Laboratory data

SiO2 (amorphous, vitreous silica, initial slope, up to 0.5 GPa, 298 K) | experimental | pressure derivative of the bulk modulus -6.15
AgCl0.787Br0.213 | experimental | pressure derivative of the bulk modulus 6.743
Mg2SiO4 (ringwoodite, isothermal) | experimental | pressure derivative of the bulk modulus 5
Cs (195 K) | experimental | pressure derivative of the bulk modulus 3.54
CsCl (Pm-3m, CsCl type, adiabatic modulus, 286 K) | experimental | pressure derivative of the bulk modulus 5.64
BaS (8-coordinate, high-pressure phase) | experimental | pressure derivative of the bulk modulus 7.8
CoO (isothermal) | experimental | pressure derivative of the bulk modulus 3.9
CaCO3 (R-3c, calcite, adiabatic modulus, Hill average of single-crystal stiffnesses, 298 K) | experimental | pressure derivative of the bulk modulus 5.38
Al63Cu24Fe13 (powder, icosahedral quasicrystal, Murnaghan EOS fit, 298 K) | experimental | pressure derivative of the bulk modulus 4.22
Mg1.2Fe0.8Si2O6 (Pbca, orthopyroxene) | experimental | pressure derivative of the bulk modulus 8.8
AgGaS2 (isothermal) | experimental | pressure derivative of the bulk modulus 6
C60 (sc, 152 K) | experimental | pressure derivative of the bulk modulus 17.9
Gd | experimental | pressure derivative of the bulk modulus 4.8
Zn (isothermal, 298 K) | experimental | pressure derivative of the bulk modulus 4.9
Fe2SiO4 (Pnma, fayalite) | experimental | pressure derivative of the bulk modulus 5.2
LiF (Rydberg-Vinet fit, updated ruby pressure scale, 300 K) | experimental | pressure derivative of the bulk modulus 5.01